When Sn0.58Co4Sb12 (Im-3, filled skutterudite) is measured, the unit cell is a = 9.083 Å.
Researchers measured AgZn (ζ, hP9) and found that its unit cell is a = 7.64 Å.
Researchers measured FeUO4 (orthorhombic Pbcn) and found that its unit cell is a = 4.884 Å, b = 11.933 Å, c = 5.107 Å.
Researchers measured CaTiO3 (I4/mcm, tetragonal I4/mcm, high-temperature phase, above 1498 K transition) and found that its unit cell is a = 5.498 Å, c = 7.783 Å.
Researchers measured RbCu4S3 (P4/mmm, KCu4S3 type) and found that its unit cell is a = 3.928 Å, c = 9.43 Å.
When BaFeO2F (Pm-3m, cubic perovskite) is measured, the unit cell is a = 4.06 Å.
When Mg2SiO4 (β (wadsleyite)) is measured, the unit cell is a = 5.698 Å, b = 11.438 Å, c = 8.257 Å.
Researchers measured Cu2(OH)3Br (II) and found that its unit cell is b = 6.14 Å.